For KInSnS₄, the band gap is about 2.3 eV. It takes 1.4 eV to lift an electron across the band gap of Ba₂BiInSe₅.